Laboratory data

According to lab measurements, PbBi2S4 (galenobismutite, natural mineral) has a unit cell of a = 11.72 Å, b = 14.52 Å, c = 4.07 Å.
According to lab measurements, Cu2HgGeS4 (low-temperature tetragonal) has a unit cell of c = 10.55 Å.
In the laboratory, AgAlGe4S10 (monoclinic) shows a unit cell of a = 6.8 Å, b = 38.42 Å, c = 6.81 Å.
According to lab measurements, Nd9.33(SiO4)6O2 (P63/m, powder, apatite) has a unit cell of a = 9.56 Å, c = 7.03 Å.
In the laboratory, Al0.512Ni0.487Nb0.001 (Pm-3m, polycrystal, B2) shows a unit cell of a = 2.88 Å.
According to lab measurements, Pb2Cu(AsO4)(MoO4)(OH) (molybdofornacite) has a unit cell of a = 8.1 Å, c = 17.65 Å.
According to lab measurements, CrI2 (CrI2(I), monoclinic) has a unit cell of a = 7.54 Å, b = 3.93 Å, c = 7.5 Å.
According to lab measurements, Ba(Ca0.5Re0.5)O3 (perovskite, (NH4)3FeF6 type) has a unit cell of a = 8.36 Å.
In the laboratory, Al3Mg2 (fcc cubic) shows a unit cell of a = 28.28 Å.
In the laboratory, Ca2SiO4(H2O) (hillebrandite) shows a unit cell of b = 7.26 Å, c = 11.85 Å.
In the laboratory, Ag3Al (β, cI2) shows a unit cell of a = 3.3 Å.
In the laboratory, SrUF6 (LaF3 type, prepared from aqueous solution) shows a unit cell of a = 7.12 Å, c = 7.27 Å.
In the laboratory, ZrO2 (cubic) shows a unit cell of a = 5.09 Å.
In the laboratory, Na0.67TaS2 (powder, ζ, alkali content x approximately 2/3) shows a unit cell of a = 3.34 Å, c = 14.59 Å.
According to lab measurements, PdTe2 (CdI2 type) has a unit cell of a = 4.04 Å, c = 5.13 Å.
In the laboratory, Ta2C (hexagonal) shows a unit cell of a = 3.1 Å, c = 4.94 Å.
In the laboratory, Ba7Al4Sb9 (orthorhombic) shows a unit cell of a = 10.8 Å, b = 18.06 Å, c = 7.17 Å.
According to lab measurements, NH4AlSi3O8(H2O)0.5 (buddingtonite, 298 K) has a unit cell of a = 8.8 Å, b = 13.02 Å, c = 7.18 Å.
In the laboratory, Yb5Ga2Sb6 (orthorhombic) shows a unit cell of c = 4.4 Å.
In the laboratory, AgCuS (stromeyerite) shows a unit cell of a = 4.06 Å, b = 6.66 Å, c = 7.99 Å.
In the laboratory, MnP (MnP type (B31)) shows a unit cell of a = 5.91 Å, b = 5.25 Å, c = 3.17 Å.
According to lab measurements, Ce (alpha, fcc, 77 K) has a unit cell of a = 4.85 Å.
In the laboratory, Cs2RbAl3F12 shows a unit cell of a = 14.16 Å, c = 19.09 Å.
In the laboratory, Co2C (CaCl2 type (C35)) shows a unit cell of a = 2.88 Å, b = 4.45 Å, c = 4.36 Å.